compound	Curie temperature (lab-measured) [K]
La0.7Sr0.3MnO3 (polycrystal)	375
SmNi2As2	9
PuFe2 (Fd-3m, C15 cubic Laves, approximate)	600
Ga0.937Mn0.063N (P63mc, film, wurtzite, approximate, from maximum of dM/dT at 500 Oe)	8